Reported measurements

formula, source, unit cell
Pb2F2(SO4) (grandreefite), lab-measured, "a = 8.667 Å, b = 4.442 Å, c = 14.242 Å"
PdCu3 (fcc), lab-measured, a = 3.697 Å
RhF3 (R-3c), lab-measured, "a = 4.888 Å, c = 13.55 Å"
"Cu2ZnSnS4 (powder, stoichiometric, cooled at 1 K/h)", lab-measured, "a = 5.419 Å, c = 10.854 Å"
TlGa(SO4)2(H2O)12 (alum), lab-measured, a = 12.283 Å
SrCrO3 (cubic perovskite), lab-measured, a = 3.818 Å
Ni4B3 (monoclinic mC28), lab-measured, "a = 6.428 Å, b = 4.88 Å, c = 7.819 Å"
"CeCoGe3 (I4mm, BaNiSn3 type)", lab-measured, a = 4.319 Å
GaLaTe3 (hexagonal), lab-measured, "a = 10.56 Å, c = 6.48 Å"
Cu2SnS3 (monoclinic), lab-measured, b = 11.537 Å
"Sc2FeRh5B2 (P4/mbm, 298 K)", lab-measured, "a = 9.284 Å, c = 3.059 Å"
MgSiO3 (orthopyroxene), lab-measured, "a = 18.251 Å, b = 8.814 Å, c = 5.199 Å"
"CsCeS2 (R-3m, α-NaFeO2 type)", lab-measured, "a = 4.262 Å, c = 23.99 Å"
VCl2(H2O)2, lab-measured, "a = 7.31 Å, b = 8.78 Å, c = 3.59 Å"
B(CN)3 (tetragonal), lab-measured, "a = 8.214 Å, c = 13.832 Å"
"PrCo4B (P6/mmm, CeCo4B type, 298 K)", lab-measured, c = 6.888 Å
SiO2 (α quartz), lab-measured, "a = 4.914 Å, c = 5.405 Å"
LiB3O5, lab-measured, "a = 8.447 Å, b = 7.379 Å, c = 5.141 Å"
LaInO3 (orthorhombic perovskite type), lab-measured, "a = 5.723 Å, b = 8.207 Å, c = 5.914 Å"
GeO2 (tetragonal), lab-measured, "a = 4.388 Å, c = 2.859 Å"
PbGeS3 (monoclinic), lab-measured, c = 6.837 Å
CaPb3 (cubic), lab-measured, a = 4.9 Å
CuCl (zincblende), lab-measured, a = 5.417 Å
"Ba3Zn0.5Co0.5NbTaO9 (ceramic, perovskite, hexagonal cell)", lab-measured, "a = 5.78 Å, c = 7.087 Å"